Reported measurements

Ag8GeS6 (298 K) was studied experimentally, and its standard entropy equals 680.4 J/(mol K).
CuCr2O4 (tetragonal, 298 K) was studied experimentally, and its standard entropy equals 130.5 J/(mol K).